[measured] Cu2GeSe3 (diamond type, calculated from lattice constant): density = 5.65 g/cm³
[measured] CaAl4Si2O10(OH)2 (C2/c, margarite): density = 3 g/cm³
[measured] NiSb (P63/mmc, breithauptite): density = 8.74 g/cm³
[measured] ThB66: density = 2.92 g/cm³
[measured] Sn (initial density of shock-test samples): density = 7.28 g/cm³
[measured] Al0.55Dy3(Si0.34Al0.66)S7 (hexagonal): density = 5.168 g/cm³
[measured] CsH2PO4 (P21/m, monoclinic): density = 3.2 g/cm³
[measured] P (yellow, cubic): density = 1.83 g/cm³